As measured, Al2SiO5 (at 589 nm, andalusite, greatest principal value) is found to have a refractive index of 1.647.
As measured, CaMgAsO4F (at 589 nm, tilasite, least principal value) is found to have a refractive index of 1.64.
As measured, (NH4)3H(SO4)2 (at 589 nm, letovicite, greatest principal value) is found to have a refractive index of 1.525.
As measured, LiH2PO3 (at 1064 nm, middle principal value) is found to have a refractive index of 1.53.
As measured, BeSeO4(H2O)4 (at 486 nm, orthorhombic, greatest principal value) is found to have a refractive index of 1.5101.
NaCl (Fm-3m, rocksalt, white light) was studied experimentally, and its refractive index equals 1.544.
As measured, TbFeO3 (at 931000 nm, orthoferrite, at 322 GHz, along c, 300 K) is found to have a refractive index of 5.1.
As measured, NaCaB5O6(OH)6(H2O)5 (at 589 nm, ulexite, mean index) is found to have a refractive index of 1.5.
As measured, Ca(B(OH)4)2(H2O)2 (P2/c, at 589 nm, hexahydroborite, least principal value) is found to have a refractive index of 1.498.
As measured, SiO2 (amorphous, at 2325.4 nm, synthetic fused silica, 293 K) is found to have a refractive index of 1.4329.
Al2(PO4)(VO4)(H2O)6 (P2/m, at 589 nm, metaschoderite, least principal value) was studied experimentally, and its refractive index equals 1.598.
As measured, CdF2 (at 590 nm) is found to have a refractive index of 1.576.
As measured, ZnS (F-43m, at 1000 nm, sphalerite) is found to have a refractive index of 2.293.
CsClO4 (at 589 nm, orthorhombic, middle principal value, 298 K) was studied experimentally, and its refractive index equals 1.4788.
KI (at 656.3 nm) was studied experimentally, and its refractive index equals 1.6593.
CaAl2(CO3)2(OH)4(H2O) (Pnma, at 589 nm, kochsándorite, greatest principal value) was studied experimentally, and its refractive index equals 1.603.
BaCa2Al6Si9O30(H2O)2 (at 589 nm, armenite, optically uniaxial sample, along c) was studied experimentally, and its refractive index equals 1.55.
CaF2 (at 589 nm) was studied experimentally, and its refractive index equals 1.4335.
ZnSe (at 620 nm, CVD material, 298 K) was studied experimentally, and its refractive index equals 2.5994.
As measured, CuO (at 589 nm, tenorite, middle principal value) is found to have a refractive index of 2.63.
KNbO3 (at 633 nm, orthorhombic, least principal value) was studied experimentally, and its refractive index equals 2.1685.
As measured, K5Ce(SO4)4 (at 591 nm, greatest principal value) is found to have a refractive index of 1.584.
SiO2 (amorphous, at 10000 nm, vitreous silica) was studied experimentally, and its refractive index equals 2.48.
AgI (at 589 nm, iodyrite (hexagonal), anisotropic crystal) was studied experimentally, and its refractive index equals 2.18.